Experimental results

| composition | breakdown field [MV/cm], experimental |
|---|---|
| BaTiO3 (amorphous, film, self-healing breakdown) | 3 |
| Ga2O3 (film, β, field-plated bevel-mesa Schottky diode, LPCVD epilayer, field derived from 190 V breakdown) | 4.2 |